HfN by measurement -> density 14 g/cm³
BiBr3 (298 K) by measurement -> density 5.7 g/cm³
Hg2SnSe4 (I-4, thiogallate (defect chalcopyrite), calculated from lattice parameters) by measurement -> density 7.1 g/cm³
Te (trigonal, 300 K) by measurement -> density 6.2 g/cm³
MnO (manganosite, 298 K) by measurement -> density 5.4 g/cm³
Cs2Ga6Ge3Se14 (trigonal, calculated from X-ray cell) by measurement -> density 4.9 g/cm³
Na1.2Eu3.4Ge3S9Cl2 (hexagonal, from X-ray cell) by measurement -> density 4 g/cm³
CsF by measurement -> density 4.6 g/cm³
Sr0.6Ba0.4Nb2O6 by measurement -> density 5.2 g/cm³
AgBr (cubic) by measurement -> density 6.5 g/cm³
MgFe2O4 (Fd-3m, spinel, low-temperature form) by measurement -> density 4.5 g/cm³
Na2Cr2O7(H2O)2 (monoclinic, 298 K) by measurement -> density 2.3 g/cm³
NH4ZnBP2O8 (triclinic) by measurement -> density 2.7 g/cm³
WB by measurement -> density 16 g/cm³
Bi2Te4O11 (P21, chekhovichite, from X-ray cell) by measurement -> density 7 g/cm³
Fe3Si2O8 (P21/c, laihunite) by measurement -> density 4.1 g/cm³
FeIn2S3.5Se0.5 (Fd-3m, spinel, 298 K) by measurement -> density 4.7 g/cm³
ZnSO4(H2O) by measurement -> density 3.3 g/cm³
NiSO4(H2O)7 (morenosite) by measurement -> density 1.9 g/cm³
GaAs (solid at melting point, 1511 K) by measurement -> density 5.2 g/cm³
SnI2 (monoclinic) by measurement -> density 5.2 g/cm³
Na6Ca2(Al6Si6O24)(SO4)2 (haüyne, calculated from X-ray cell, 153 K) by measurement -> density 2.4 g/cm³
Ba2HgS3 (orthorhombic) by measurement -> density 5.6 g/cm³
Li0.5Fe2.5O4 (spinel, theoretical (X-ray) density) by measurement -> density 4.7 g/cm³